{"formula": "MoOF4 (P21/c)", "source": "lab-measured", "melting point [°C]": 98}